formula & method & linear thermal expansion coefficient [10⁻⁶/K] \\
\hline
Mn2SiO4 (tephroite, along b, 300 K) & experiment & 8.8 \\
BaCrO4 (along c) & experiment & 20 \\